{"formula": "TbAl1.79Ni0.21 (4.2 K)", "source": "measured", "saturation moment per atom [μB]": 2.42}
{"formula": "NiFe2O4 (Fd-3m, inverse spinel, saturation at absolute zero)", "source": "measured", "saturation moment per atom [μB]": 0.321}
{"formula": "MnFe2O4 (spinel, 0 K)", "source": "measured", "saturation moment per atom [μB]": 0.65}
{"formula": "Zn0.85Co0.15O (film)", "source": "measured", "saturation moment per atom [μB]": 0.15}
{"formula": "Tb2Fe14BH4.4 (at 2 T, 4.2 K)", "source": "measured", "saturation moment per atom [μB]": 0.636}
{"formula": "La0.8Sr0.2MnO3 (perovskite)", "source": "measured", "saturation moment per atom [μB]": 0.72}
{"formula": "GdAl2 (Fd-3m, MgCu2 type (C15), 0 K)", "source": "measured", "saturation moment per atom [μB]": 2.3}
{"formula": "HoFeAl (P63/mmc, MgZn2 type)", "source": "measured", "saturation moment per atom [μB]": 2.7}